Laboratory data

Task: give the experimental result for SnS2 (hexagonal).
Answer: density 4.51 g/cm³

Q: What density has been measured for NaF (villiaumite, 298 K)?
A: 2.79 g/cm³.

Q: What density has been measured for Bi (at STP)?
A: 9.84 g/cm³.

Q: What density has been measured for MnFe2O4 (Fd-3m, spinel)?
A: 4.969 g/cm³.